Measured properties

formula & method & refractive index \\
\hline
ZnSO4(H2O)7 (at 656 nm, orthorhombic, least principal value) & experiment & 1.5 \\
Yb2O3 (at 589 nm, B-type, only one index listed) & experiment & 2 \\